Reported measurements

- PbWO4 (stolzite, 298 K): density (lab-measured) 8.411 g/cm³
- GaAs (1423 K): density (lab-measured) 5.2 g/cm³
- Ag3AuTe2 (I4132, petzite, X-ray density): density (lab-measured) 9.22 g/cm³
- KZn4Ga5Se12 (calculated from cell): density (lab-measured) 4.908 g/cm³